Laboratory data

Researchers measured WC (hexagonal) and found that its melting point is 2900 °C.
Researchers measured CaCl2(H2O)6 (congruent, metastable) and found that its melting point is 29.92 °C.
When Mn is measured, the melting point is 1245 °C.
When Mg2SiO4 (olivine) is measured, the melting point is 1890 °C.
Researchers measured Hg2Na3 (incongruent) and found that its melting point is 121 °C.
When B (β, approximate) is measured, the melting point is 2080 °C.
When TlBr is measured, the melting point is 462 °C.
Researchers measured Pt0.826Rh0.174 (solidus) and found that its melting point is 1860 °C.
When UNi5 is measured, the melting point is 1350 °C.
When SbF5 is measured, the melting point is 8.3 °C.
When NbO2 is measured, the melting point is 1910 °C.
Researchers measured CaAl2O4 and found that its melting point is 1606 °C.
When PI3 (hexagonal) is measured, the melting point is 61.5 °C.
Researchers measured ReOCl4 and found that its melting point is 30.5 °C.
When ZrO2 (in air) is measured, the melting point is 2706 °C.
When Bi (approximate) is measured, the melting point is 271 °C.